MgAl2O4 (isotropic average from single-crystal moduli, 1000 K) by measurement -> transverse speed of sound 5.33 km/s
Cu by measurement -> transverse speed of sound 2.24 km/s
CaCO3 (R-3c, calcite) by measurement -> transverse speed of sound 3.36 km/s
C60 (3D-polymerized fullerite, ultrahard, quenched after synthesis at 13 GPa and 1770 K) by measurement -> transverse speed of sound 8.7 km/s
MgAl2O4 (spinel, zero-pressure intercept of fit to high-pressure data, 298 K) by measurement -> transverse speed of sound 5.49 km/s
NiO (trigonal, Hill average from single-crystal constants, 296 K) by measurement -> transverse speed of sound 3.651 km/s
Gd3Ga5O12 (garnet, Hill average of single-crystal constants, adiabatic, 293 K) by measurement -> transverse speed of sound 3.528 km/s
MgAl2O4 (Fd-3m, spinel, polarized along [1-10], along [110]) by measurement -> transverse speed of sound 4.23 km/s
V (Im-3m, polycrystal, bcc, powder-sintered, textured) by measurement -> transverse speed of sound 2.756 km/s
Y3Al5O12 (garnet, polarised along [1-10], along [110], 298 K) by measurement -> transverse speed of sound 4.9496 km/s
CaMg(CO3)2 (dolomite, isotropic polycrystal average) by measurement -> transverse speed of sound 3.96 km/s
Nd (293 K) by measurement -> transverse speed of sound 1.502 km/s
BaO (Fm-3m, rock salt, adiabatic, Hill average of single-crystal constants, 296 K) by measurement -> transverse speed of sound 2.476 km/s
Sc by measurement -> transverse speed of sound 3.07 km/s
SrTiO3 (along [111], 293 K) by measurement -> transverse speed of sound 4.703 km/s
Al2O3 (R-3c, corundum, faster of two shear branches) by measurement -> transverse speed of sound 6.59 km/s